[lab-measured] UPt2Si2 (for U): ordered moment = 1.7 μB
[lab-measured] La0.6Sr0.4FeO2.992 (powder, not quenched, for Fe, 10 K): ordered moment = 2.4 μB